Reported measurements

Experiment gives B (α-rhombohedral, 298 to 300 K) a density of 2.46 g/cm³.

Experiments find that C (graphite, 298 K) has a density of 2.265 g/cm³.